{"formula": "Re (600 K)", "source": "measured", "thermal conductivity [W/(m K)]": 44}
{"formula": "GdB6 (404 K)", "source": "measured", "thermal conductivity [W/(m K)]": 21}
{"formula": "SiC (ceramic, hot-pressed, typical grade, 298 K)", "source": "measured", "thermal conductivity [W/(m K)]": 80}
{"formula": "UO2 (typical value, 873.2 K)", "source": "measured", "thermal conductivity [W/(m K)]": 4}
{"formula": "As (grey, 298 K)", "source": "measured", "thermal conductivity [W/(m K)]": 50}
{"formula": "PbSe (polycrystal, lattice part, n-type, doped with 0.34% PbCl2, spark plasma sintered, 923 K)", "source": "measured", "thermal conductivity [W/(m K)]": 0.9}
{"formula": "Al (engineering material, 293 K)", "source": "measured", "thermal conductivity [W/(m K)]": 221}
{"formula": "Al2O3 (ceramic, from 97% Al2O3 powder, 298 K)", "source": "measured", "thermal conductivity [W/(m K)]": 30}
{"formula": "SiC (n-type, 1e17 cm-3 nitrogen, along c, 80 K)", "source": "measured", "thermal conductivity [W/(m K)]": 4100}
{"formula": "ZnS (hexagonal, 300 K)", "source": "measured", "thermal conductivity [W/(m K)]": 27}
{"formula": "Ni (99.9% pure, 673 K)", "source": "measured", "thermal conductivity [W/(m K)]": 58}
{"formula": "MgO (ceramic, sintered, 0% porosity, 1100 K)", "source": "measured", "thermal conductivity [W/(m K)]": 8}
{"formula": "PbO (298 K)", "source": "measured", "thermal conductivity [W/(m K)]": 2.8}
{"formula": "ZnSb (Pbca, 298 K)", "source": "measured", "thermal conductivity [W/(m K)]": 1.4}
{"formula": "Al2O3 (polycrystal, 298 K)", "source": "measured", "thermal conductivity [W/(m K)]": 39}
{"formula": "Ta (841 K)", "source": "measured", "thermal conductivity [W/(m K)]": 68}